The band gap is 1.51 eV for LiZnAs and 1.7 eV for ZnMn₂O₄.